composition & method & Young's modulus [GPa] \\
\hline
Zn (minimum over directions, along c) & experiment & 34.91 \\
SiC (ceramic, pressureless sintered, 3.00-3.10 g/cm3) & experiment & 358 \\
TiN (Fm-3m, film, NaCl type, vacuum-arc coating, 1.0 kV pulsed bias, compressively stressed) & experiment & 404 \\
Si3N4 (P31c, α, along 83.1° from c) & experiment & 386 \\
Ni (film, electroplated, approximate, 300 K) & experiment & 135 \\
MgAl2O4 (ceramic, spinel, about 5% porosity) & experiment & 238 \\
SiC (ceramic) & experiment & 441.27 \\
Nb & experiment & 104.9 \\
YH1.62 (1150 K) & experiment & 51 \\
ZnO (film) & experiment & 98.6 \\
Rh (fcc) & experiment & 380 \\
Al2O3 (R-3c, sapphire, whisker, in tension along its length, 298 K) & experiment & 483 \\
H2O (ice, length normal to freezing surface, along c, 264 K) & experiment & 9.29 \\
Al2O3 (along [001]) & experiment & 460 \\
Al (373 K) & experiment & 67 \\
Al (commercial, 99% pure) & experiment & 71.016 \\
Al3Ti (I4/mmm, D0_22) & experiment & 215 \\
Cu (wire) & experiment & 124 \\
Th (cubic, 298 K) & experiment & 69.83 \\
PbS (polycrystal, cubic, isotropic average from single-crystal data, 293 K) & experiment & 84 \\
Mg (fibre or wire) & experiment & 41 \\
B4C (ceramic, hot-pressed, porosity below 0.5%, 21.7 mass% C) & experiment & 441 \\
MgAl2O4 (Fd-3m, spinel) & experiment & 255 \\
U (cast) & experiment & 205.94 \\